[experimental] Fe (Fm-3m, fcc, 1623 K): mean surface energy = 2.1 J/m²
[experimental] Ag (in air, surface not clean): mean surface energy = 0.45 J/m²
[experimental] Cr (bcc, best value, extrapolated to 0 K, 0 K): mean surface energy = 2.32 J/m²
[experimental] Fe (high temperature): mean surface energy = 2 J/m²
[experimental] Ag: mean surface energy = 1.14 J/m²
[experimental] Fe (Im-3m, bcc): mean surface energy = 2.1 J/m²
[experimental] Au (1300 K): mean surface energy = 1.41 J/m²
[experimental] TiO2 (Pbca, brookite): mean surface energy = 1 J/m²
[experimental] Cu0.706Zn0.294 (composition converted from 30 wt% Zn, 1123 K): mean surface energy = 1.75 J/m²
[experimental] Au (1373 K): mean surface energy = 1.4 J/m²
[experimental] Ag (linearly extrapolated to 0 K from measurements near melting point): mean surface energy = 1.38 J/m²
[experimental] Fe (Fm-3m, γ, high temperature, near melting point): mean surface energy = 2.15 J/m²
[experimental] Fe (in Ar + 10% H2, 1723 K): mean surface energy = 2.09 J/m²
[experimental] Zn (653 K): mean surface energy = 0.83 J/m²
[experimental] Au (at high temperature): mean surface energy = 1.4 J/m²
[experimental] MgO: mean surface energy = 1.09 J/m²